Values from experiment

Measurements on (NH4)4Mn9B2(OH)2(HPO4)4(PO4)6 (monoclinic, calculated from X-ray cell, 173 K) yield a density of 3 g/cm³.
By experiment, one obtains for Ba(Y0.5U0.5)O3 (perovskite-type) a density of 7.1 g/cm³.
By experiment, one obtains for Al2(PO4)(OH)3(H2O) (Pna21, senegalite, calculated from X-ray cell) a density of 2.6 g/cm³.
Measurements on In (specific gravity, water at 0 C = 1) yield a density of 7.2 g/cm³.
Measurements on CaAl2Si2O8 (triclinic) yield a density of 2.8 g/cm³.
Measurements on Ca3Al2Si3O12 (Ia-3d, grossular, calculated from lattice constant) yield a density of 3.6 g/cm³.
By experiment, one obtains for Ca2Mg5Si8O22(OH)2 (tremolite) a density of 3 g/cm³.
Measurements on TiBr4 yield a density of 3.3 g/cm³.
By experiment, one obtains for Ti (commercially pure, grade 2, 298 K) a density of 4.5 g/cm³.
By experiment, one obtains for Li3Na3Al2F12 (Ia-3d, cryolithionite, calculated from lattice constant) a density of 2.8 g/cm³.
Measurements on Na2Mg3Si6O16(H2O)8 (loughlinite, natural fibrous mineral) yield a density of 2.2 g/cm³.
Measurements on WO3 (P21/c) yield a density of 7.2 g/cm³.
By experiment, one obtains for SiO2 (amorphous, fused silica, neutron irradiated, total 5.84e19 n/cm2) a density of 2.3 g/cm³.
Measurements on K2Co(NCS)4(H2O)3 (P21212) yield a density of 1.8 g/cm³.
Measurements on La (Fm-3m, ccp, 298 K) yield a density of 6.2 g/cm³.
Measurements on Pd5AlI2 (I4/mmm, X-ray density) yield a density of 8.4 g/cm³.